Experiments find that Na2ZrSi3O9(H2O)3 (R32, hilairite) has a unit cell of a = 10.553 Å.